Experimental results

Na0.8Ca0.2Al1.2Si2.8O8 (ceramic, microwave frequency) | measured | static permittivity 5.8